Experimental results

## Na3BP2O8 (monoclinic)
Experimental results
density: 2.7 g/cm³

## Gd2O3 (cubic)
Experimental results
density: 7.4 g/cm³

## Al(NO3)3(H2O)9 (298 K)
Experimental results
density: 1.7 g/cm³

## Al2O3 (ceramic, under 1% porosity)
Experimental results
density: 3.9 g/cm³

## ZnO (film, c-axis-oriented rf-sputtered film on Al2O3)
Experimental results
density: 5.7 g/cm³

## KNa3Al4Si4O16 (nepheline, hexagonal, bulk density of the crystal, 298 K)
Experimental results
density: 2.6 g/cm³

## NaHSO4(H2O) (Cc, matteuccite)
Experimental results
density: 2.1 g/cm³

## AgHoSe2 (orthorhombic, AgErSe2 type)
Experimental results
density: 7.2 g/cm³

## NaCaB5O9(H2O)8 (P-1, ulexite, calculated from X-ray cell)
Experimental results
density: 2 g/cm³

## W (body-centered cubic)
Experimental results
density: 19 g/cm³

## K3Rb3Zn4Sn3Se13 (trigonal, calculated from X-ray cell)
Experimental results
density: 3.4 g/cm³

## BaFe2O4 (P63/mmc, hexagonal, 298 K)
Experimental results
density: 4.8 g/cm³